The band gap of Cu3GdS3 is 1.62 eV.

For zinc(II) sulfide (ZnS), the band gap is around 3.67 eV.